Q: What bond length has been measured for TiS2 (P-3m1, 1T, for Ti-S)?
A: 2.423 Å.

Q: What bond length has been measured for SmF2 (CaF2 type, for Sm-F)?
A: 2.542 Å.

Task: give the experimental result for Pd3(PS4)2 (P-3m1, trigonal, for Pd-S).
Answer: bond length 2.32 Å

Task: give the experimental result for MnFe2O4 (Fd-3m, spinel, octahedral site, 7% Mn on site, for Fe-O).
Answer: bond length 2.035 Å